Laboratory data

Measurements on Ni0.8Cu0.2Fe2O4 (ceramic, commercial ferrite, may contain minor other components) yield a Curie temperature of 500 °C.
Measurements on Ni0.9140Si0.0860 (solid solution) yield a Curie temperature of 2 °C.
Measurements on Mg1.35Fe1.3Sn0.35O4 (Fd-3m, spinel, quenched from 900 C) yield a Curie temperature of -10 °C.
By experiment, one obtains for NiFe1.50Al0.50O4 a Curie temperature of 430 °C.
Measurements on Fe0.651Ni0.349 (fcc, Invar, 36 wt% Ni) yield a Curie temperature of 232 °C.
Measurements on PtCo (partially ordered magnet alloy, approximate) yield a Curie temperature of 530 °C.
Measurements on Cu0.7Fe2.3O4 (spinel) yield a Curie temperature of 445 °C.
Measurements on Tb (hcp) yield a Curie temperature of -53 °C.
By experiment, one obtains for Co0.8Zn0.2Fe2O4 a Curie temperature of 389 °C.
Measurements on Mg1.3Fe1.4Sn0.3O4 (Fd-3m, spinel, quenched from 900 C) yield a Curie temperature of 47 °C.
By experiment, one obtains for Li0.5Fe2.25Ga0.25O4 (quenched from 1200 °C) a Curie temperature of 540 °C.
Measurements on BaNiFe17O27 (W-type hexagonal ferrite) yield a Curie temperature of 520 °C.